Task: give the experimental result for Si (crystalline).
Answer: bulk plasmon energy 16 eV

Task: give the experimental result for Fe (most intense loss band, displaced and broadened by interband transitions).
Answer: bulk plasmon energy 21 eV